Experimental results

Task: give the experimental result for Pu (α).
Answer: Young's modulus 100.6 GPa

Task: give the experimental result for Cu (Fm-3m, fcc, annealed, in tension).
Answer: Young's modulus 125 GPa

Task: give the experimental result for Bi6Cu2Se3.2Cl0.8O6 (polycrystal).
Answer: Young's modulus 58.2 GPa

Q: What Young's modulus has been measured for BN (polycrystal, pyrolytic, textured, tensile modulus, in the basal plane, 300 K)?
A: 21 GPa.

Task: give the experimental result for NiAl (Pm-3m, B2).
Answer: Young's modulus 230 GPa

Task: give the experimental result for Hf0.44Zr0.44Ti0.12CoSb0.8Sn0.2 (polycrystal, half-Heusler, ball-milled and hot-pressed).
Answer: Young's modulus 225 GPa

Task: give the experimental result for Pr.
Answer: Young's modulus 35.21 GPa

Q: What Young's modulus has been measured for Pd0.603Ag0.397 (polycrystal)?
A: 153 GPa.

Q: What Young's modulus has been measured for BeO (1253 K)?
A: 293 GPa.

Task: give the experimental result for Fe80B20 (amorphous).
Answer: Young's modulus 167 GPa

Task: give the experimental result for TiN (film, nanocrystalline arc-PVD coating on steel, 298 K).
Answer: Young's modulus 404 GPa

Q: What Young's modulus has been measured for In (face-centered tetragonal)?
A: 10.5 GPa.

Q: What Young's modulus has been measured for Cd?
A: 69 GPa.

Task: give the experimental result for Al.
Answer: Young's modulus 65.7 GPa

Q: What Young's modulus has been measured for Ge (along [100], 298 K)?
A: 102 GPa.

Q: What Young's modulus has been measured for Ru (hexagonal, 293 K)?
A: 476 GPa.

Q: What Young's modulus has been measured for Nb (Im-3m, polycrystal, bcc, machined rod, 0.35 wt% Ta, 473 K)?
A: 101 GPa.

Q: What Young's modulus has been measured for SnTe?
A: 51.2 GPa.

Task: give the experimental result for Cu (along [111]).
Answer: Young's modulus 189 GPa

Task: give the experimental result for H2O (P63/mmc, ice Ih, adiabatic, 257 K).
Answer: Young's modulus 9.3 GPa

Task: give the experimental result for Ni (whisker).
Answer: Young's modulus 213.7 GPa

Q: What Young's modulus has been measured for SiO2 (amorphous, fused silica)?
A: 73.3 GPa.

Task: give the experimental result for Al (>99.5% purity).
Answer: Young's modulus 69 GPa

Q: What Young's modulus has been measured for SiO2 (amorphous, fully densified silica glass)?
A: 106 GPa.

Q: What Young's modulus has been measured for SiO2 (amorphous, bulk fused silica)?
A: 73 GPa.

Task: give the experimental result for Be12Nb (polycrystal, tetragonal).
Answer: Young's modulus 220 GPa

Q: What Young's modulus has been measured for Cs (Im-3m, bcc)?
A: 1.76 GPa.

Task: give the experimental result for W (polycrystal, typical value, isotropic, 298 K).
Answer: Young's modulus 400 GPa

Q: What Young's modulus has been measured for Be?
A: 307 GPa.

Task: give the experimental result for UN.
Answer: Young's modulus 265 GPa

Q: What Young's modulus has been measured for SiO2 (amorphous, fused quartz, 9 micron quartz fibre)?
A: 73 GPa.

Q: What Young's modulus has been measured for Cu (polycrystal, rolled)?
A: 107.87 GPa.